Laboratory data

compound, source, shear modulus [GPa]
"Dy (isotropic aggregate, extrapolated to 0 K, averaged literature data, 0 K)", experimental, 27
Al (293 K), experimental, 26
Cu0.89Al0.11 (solid solution), experimental, 47
Cu0.71Zn0.29 (70/30 brass), experimental, 37
CdSe, experimental, 15
ZrN, experimental, 160
Pd (298 K), experimental, 51
"TeO2 (tetragonal, Hill average from single-crystal constants, 298 K)", experimental, 19